compound, source, unit cell
"BaFe12O19 (film, M-type hexaferrite, 298 K)", measured, c = 23.198 Å